{"formula": "CdS (298 K)", "source": "lab-measured", "Pockels coefficient [pm/V]": 5.5}
{"formula": "Gd2(MoO4)3 (orthorhombic, r33, unclamped)", "source": "lab-measured", "Pockels coefficient [pm/V]": 0.123}
{"formula": "KH2PO4 (r41, unclamped)", "source": "lab-measured", "Pockels coefficient [pm/V]": 8.8}
{"formula": "LiTaO3 (trigonal (3m), r13, high frequency (clamped))", "source": "lab-measured", "Pockels coefficient [pm/V]": 7.9}
{"formula": "Bi12GeO20 (cubic (23), r41)", "source": "lab-measured", "Pockels coefficient [pm/V]": 3.3}
{"formula": "LiNbO3 (at 633 nm, r22 (r222), unclamped, 0.12 mol% In-doped congruent, 298 K)", "source": "lab-measured", "Pockels coefficient [pm/V]": 6.2}
{"formula": "BaTiO3 (at 630 nm, 4mm, r51, clamped)", "source": "lab-measured", "Pockels coefficient [pm/V]": 820}
{"formula": "Pb0.86La0.14(Zr0.30Ti0.70)0.965O3 (ceramic, linear coefficient r_c)", "source": "lab-measured", "Pockels coefficient [pm/V]": 112}
{"formula": "Pb0.86La0.14(Zr0.3Ti0.7)0.965O3 (ceramic, effective r_c = (n3/n1)^3 r33 - r13, unclamped, poled)", "source": "lab-measured", "Pockels coefficient [pm/V]": 112}
{"formula": "GaAs (at 1060 nm, r41)", "source": "lab-measured", "Pockels coefficient [pm/V]": 1.4}
{"formula": "LiNbO3 (at 1150 nm, effective r_c = r33 - (no/ne)^3 r13)", "source": "lab-measured", "Pockels coefficient [pm/V]": 19}
{"formula": "GaP (at 600 nm, r41, clamped)", "source": "lab-measured", "Pockels coefficient [pm/V]": 1.06}
{"formula": "NaNH4SO4(H2O)2 (at 632.8 nm, lecontite, phase I, r52, 296 K)", "source": "lab-measured", "Pockels coefficient [pm/V]": 0.11}
{"formula": "KNbO3 (at 632.8 nm, r232, clamped)", "source": "lab-measured", "Pockels coefficient [pm/V]": 360}
{"formula": "CdTe (F-43m, at 27950 nm, zincblende, r41, unclamped)", "source": "lab-measured", "Pockels coefficient [pm/V]": 5.04}
{"formula": "LiNbO3 (r13, clamped, 298 K)", "source": "lab-measured", "Pockels coefficient [pm/V]": 8.6}